{"formula": "BaTiO3 (perovskite, approximate, tetragonal to cubic)", "source": "experimental", "ferroelectric Curie temperature [°C]": 120}